Reported measurements

By experiment, one obtains for SnO2 (film, 1s, electron-beam evaporated film, for O) a core-level binding energy of 530.9 eV.